Measured properties

- Al (polycrystal, for Pb, 777 to 876 K): activation energy of diffusion (measured) 145.6 kJ/mol
- Fe (Im-3m, α, paramagnetic, for Co, 1081 to 1157 K): activation energy of diffusion (measured) 257.1 kJ/mol
- Ti (for Zr, 1193 to 1773 K): activation energy of diffusion (measured) 148.2 kJ/mol
- Ni0.8Cr0.2 (for Ni): activation energy of diffusion (measured) 285 kJ/mol
- MgO (for O): activation energy of diffusion (measured) 460.5 kJ/mol
- Fe (bcc, interstitial solute, for C): activation energy of diffusion (measured) 84.1 kJ/mol
- Ag (polycrystal, for Cr, 1023 to 1215 K): activation energy of diffusion (measured) 210 kJ/mol
- Co2SiO4 (Pnma, olivine, at unit SiO2 activity, for O): activation energy of diffusion (measured) 456 kJ/mol
- KCl (for Rb, 880 to 1040 K): activation energy of diffusion (measured) 195 kJ/mol
- Fe0.801Si0.199 (for Fe, 1173 to 1373 K): activation energy of diffusion (measured) 212.3 kJ/mol
- U (polycrystal, γ, for Nb, 1063 to 1376 K): activation energy of diffusion (measured) 166 kJ/mol
- Ni (for Sb, 1203 to 1674 K): activation energy of diffusion (measured) 264 kJ/mol